Laboratory data

Ag2GeS3 (congruent) | measured | melting point 649 °C
GaS (P63/mmc) | measured | melting point 965 °C
ThS2 (Pnma) | measured | melting point 1915 °C
MoCl5 (trigonal) | measured | melting point 194 °C
Er2SiO5 | measured | melting point 1979 °C
Rb3Sn(PSe5)(P2Se6) (monoclinic, incongruent) | measured | melting point 426 °C
CaFe2O4 (harmunite, incongruent) | measured | melting point 1216 °C
H2Se | measured | melting point -64 °C
Na2SO4(H2O)10 (incongruent, dissolves in its water of hydration) | measured | melting point 32 °C
AgLa3GeS7 (hexagonal, congruent, approximate) | measured | melting point 1196 °C
SiS2 (Ibam, orthorhombic) | measured | melting point 1090 °C
Fe2CaO4 | measured | melting point 1220 °C
TiCl3Br | measured | melting point -19.4 °C
NaClO3 | measured | melting point 261 °C
P2O5 | measured | melting point 420 °C
Rb (cubic) | measured | melting point 39.3 °C
AgSbTe2 | measured | melting point 561 °C
Na4Ca(PO3)6 | measured | melting point 738 °C
ThN | measured | melting point 2800 °C
AgGaGeS4 (orthorhombic, incongruent) | measured | melting point 845 °C
CdSnAs2 | measured | melting point 593 °C
Bi12SiO20 (cubic) | measured | melting point 900 °C
Cr5B3 (I4/mcm, Cr5B3 type) | measured | melting point 1890 °C
TaGe2 (P6222, CrSi2 type, incongruent) | measured | melting point 1280 °C